Laboratory data

composition	thermal conductivity (measured) [W/(cm K)]
Sn (I41/amd, white, 300 K)	0.67